{"formula": "ReP2", "source": "measured", "density [g/cm³]": 8.3}
{"formula": "LaPO4 (P21/c, monazite, calculated from cell)", "source": "measured", "density [g/cm³]": 5.1}
{"formula": "Bi0.8Dy0.2FeO3 (ceramic, rhombohedral perovskite, X-ray density, nominal composition)", "source": "measured", "density [g/cm³]": 8.2}
{"formula": "RbHZn2(PO4)2 (P-1, X-ray density, 293 K)", "source": "measured", "density [g/cm³]": 3.3}